Values from experiment

## BaMgF4 (isothermal, 293 K)
Measured results
piezoelectric coefficient e12: 0.28 C/m²